- W ((113) face, initial value, falls with coverage, for CO, 300 to 1100 K): heat of adsorption (experimental) 87.6 kcal/mol